Reported measurements

| formula | refractive index, measured |
|---|---|
| Hg2Cl2 (at 589 nm, calomel, in the basal plane) | 1.97 |